Reported measurements

composition	ferroelectric Curie temperature (experimental) [°C]
LiNbO3 (trigonal, 5 mol% MgO-doped)	1205
Pb0.91La0.09(Zr0.65Ti0.35)0.9775O3 (ceramic)	85
PbTiO3 (perovskite, cubic Pm-3m to tetragonal P4mm)	490
(K0.5Na0.5NbO3)0.91(AgSbO3)0.09 (0.75 mol% MnO2 added)	215
Dy2(MoO4)3 (β′, β′-β transition, metastable phase)	145
Pb(Mg0.2267Nb0.4533Ti0.32)O3 (perovskite, morphotropic phase boundary composition)	150
Ba6Ti2Nb8O30 (tetragonal tungsten bronze)	245
LiNbO3	1145
BaTiO3 (perovskite, paraelectric to tetragonal)	120
((K0.49Na0.49Li0.02)(Nb0.8Ta0.2)O3)0.95(CaZrO3)0.05 (ceramic, 001-textured, F001 90%)	192
Bi0.52Pb0.48Mg0.091Ti0.571Fe0.156Sc0.182O3	450
BaTiO3 (pulled boule crystals, not flux-grown platelets)	131
Ba0.3Sr0.7TiO3 (film, perovskite, temperature of dielectric constant maximum)	-50
Ba0.96Pb0.04TiO3 (ceramic)	130
Bi4Ti3O12 (ceramic, Aurivillius, textured 95%, spark plasma sintered)	676
KNbO3 (cubic to tetragonal, on cooling)	407